| composition | core-level binding energy [eV], experimental |
|---|---|
| CeO2 (Ce 4d3/2, for Ce) | 111.7 |
| BaO (3d5/2, oxide grown on metal, for Ba) | 779.1 |
| Pb (4f7/2, for Pb) | 136.9 |
| Al(OH)3 (gibbsite, 2p, for Al) | 74 |
| In43.40Sn4.18O52.41 (film, In 3d5/2, tin-doped indium oxide, Ar-sputtered surface, for In) | 444.3 |
| Sr (4p1/2, for Sr) | 21.2 |
| CsBr (5s1/2, for Cs) | 23.2 |
| LiNiO2 (layered, 2p3/2, Ni3+, for Ni) | 854.7 |
| Mg3Si2O5(OH)4 (serpentine, 2p, for Si) | 101.9 |
| Er (4d5/2, for Er) | 169 |
| Sc (L1, for Sc) | 500 |
| HfO2 (5p1/2, for Hf) | 38 |
| Zn(OH)2 (O 1s, for O) | 531.8 |
| U (4d3/2, relative to Fermi level, for U) | 780 |
| DyFeO3 (powder, orthorhombic perovskite, 2p1/2, for Fe) | 723.7 |
| Ir (4p1/2, for Ir) | 577 |